composition & method & quadrupole splitting [mm/s] \\
\hline
FeS2 (Pa-3, pyrite, for Fe, 81 K) & experiment & 0.62 \\
CaLaBaCu2.85Fe0.15O7 (P4/mmm, doublet E, Fe clusters in Cu(1) sites, for Fe, 298 K) & experiment & 0.58 \\
KAl3Si3O10(OH)2 (muscovite, Fe2+ impurity, trans octahedral site, for Fe, 298 K) & experiment & 2.14 \\
Fe6(OH)12SO4(H2O)8 (sulfate green rust, Fe2+ site, for Fe, 293 K) & experiment & 2.63 \\
CaLaBaCu2.91Fe0.09O7 (P4/mmm, doublet E, Fe clusters in Cu(1) sites, for Fe, 298 K) & experiment & 0.62 \\
TmFe4B (6i site, 0 B neighbours, for Fe, 300 K) & experiment & 0.5 \\
CeIr2 (for Ir) & experiment & 3.85 \\
SnCl2(H2O)2 (for Sn) & experiment & 1 \\